Reported measurements

| compound | unit cell, measured |
|---|---|
| Mg3N2 (Ia-3, cubic) | a = 9.97 Å |
| Cs2CuBr4 (orthorhombic) | a = 10.195 Å, b = 7.965 Å, c = 12.936 Å |
| Cu2SnS3 (tetragonal) | a = 5.419 Å |
| Ni (fcc) | a = 3.5 Å |
| TlBa2Ca2Cu3O9 (1223, tetragonal cell) | a = 3.844 Å, c = 15.88 Å |
| Ca5(PO4)3Cl (P63/m, chlorapatite, hexagonal) | a = 9.634 Å, c = 6.778 Å |
| AgCuS (stromeyerite) | a = 6.66 Å, b = 7.99 Å, c = 4.06 Å |
| CdTb6Si2S14 (hexagonal) | a = 9.874 Å, c = 5.603 Å |
| TiB (phase in Ti-TiB composite sintered at 1100 C, 10% B precursor) | a = 4.559 Å, b = 6.134 Å, c = 3.049 Å |
| Mn4N0.85 (Pm-3m, powder, ε, cubic perovskite type) | a = 3.842 Å |
| Sr(IO3)2 (monoclinic) | a = 12.99 Å, b = 7.899 Å, c = 8.072 Å |
| NH4Br (P4/nmm, tetragonal, PH4I type, 202 K) | a = 5.713 Å, c = 4.055 Å |